Laboratory data

composition	melting point (lab-measured) [K]
Mg2SiO4 (approximate)	2155
W (bcc)	3650
AgGaTe2	978
Ca2Al2SiO7	1868
Fe0.947O	1651
Li (7Li-enriched, extrapolated to 1 bar)	453.76
Nb2O5	1780
Mo3Si	2320
H2S	187.2
CdS (P63mc, wurtzite, under pressure above 3.85 bar)	1750
P4O10 (H-form, approximate, metastable, on rapid heating)	700
CaSiO3 (pseudowollastonite, congruent, corrected to 1968 temperature scale)	1821
CuFeS2 (I-42d, chalcopyrite, contradictory reports, other value 1120 K)	1150
Al6Si2O13	2193
Cl (solid)	172.17
GdF3 (hexagonal)	1505